- Fe0.96O (298 K): formation enthalpy (experimental) -63.7 kcal/mol
- AgNCO (cyanate): formation enthalpy (experimental) -21.2 kcal/mol
- AlOOH (diaspore): formation enthalpy (experimental) -238.4 kcal/mol
- V3Si (Pm-3n, A15, 298 K): formation enthalpy (experimental) -37 kcal/mol
- NiBr2 (R-3m, CdCl2 type, 298 K): formation enthalpy (experimental) -51.8 kcal/mol
- FeI2 (298 K): formation enthalpy (experimental) -25 kcal/mol
- TiSi2 (orthorhombic): formation enthalpy (experimental) -42.9 kcal/mol
- Zr2Si (298 K): formation enthalpy (experimental) -50 kcal/mol
- Hg(NO3)2(H2O)0.5 (298 K): formation enthalpy (experimental) -93.8 kcal/mol
- PbO (298 K): formation enthalpy (experimental) -52.1 kcal/mol
- PrO1.71 (bcc, 298 K): formation enthalpy (experimental) -223.5 kcal/mol
- La2(CO3)3 (298 K): formation enthalpy (experimental) -750.9 kcal/mol
- (N2H4)2(H2SO4) (298 K): formation enthalpy (experimental) -217.8 kcal/mol
- ICN (298 K): formation enthalpy (experimental) 38.3 kcal/mol
- FeSO4 (291 K): formation enthalpy (experimental) -221.3 kcal/mol
- CaF2 (fluorite, 298 K): formation enthalpy (experimental) -292.6 kcal/mol
- CuCl2 (monoclinic, 298 K): formation enthalpy (experimental) -49.2 kcal/mol
- TiH1.718 (298.15 K): formation enthalpy (experimental) -28 kcal/mol
- K2CO3 (291 K): formation enthalpy (experimental) -274.24 kcal/mol
- ZrBr4 (298 K): formation enthalpy (experimental) -181.6 kcal/mol
- NH4NCO (cyanate): formation enthalpy (experimental) -74.7 kcal/mol
- NiO (298 K): formation enthalpy (experimental) -57.44 kcal/mol
- Fe4N (298 K): formation enthalpy (experimental) -2.5 kcal/mol
- Nb2N (298 K): formation enthalpy (experimental) -61 kcal/mol
- TiO2 (crystalline, 291 K): formation enthalpy (experimental) -218 kcal/mol
- SrSe (Fm-3m, NaCl type, 298 K): formation enthalpy (experimental) -95 kcal/mol
- CrN (298 K): formation enthalpy (experimental) -29.8 kcal/mol
- Sb2S3 (Pnma, stibnite): formation enthalpy (experimental) -38.3 kcal/mol
- Sm2O3 (monoclinic, 298 K): formation enthalpy (experimental) -437.9 kcal/mol
- SO3 (α, 298 K): formation enthalpy (experimental) -105.09 kcal/mol
- Ca(BrO3)2 (298 K): formation enthalpy (experimental) -163.9 kcal/mol
- ZnSb (298 K): formation enthalpy (experimental) -3.5 kcal/mol